When BeTe (ZnS type, to NaCl or NiAs type (coordination 4 to 6)) is measured, the transition pressure is 35 GPa.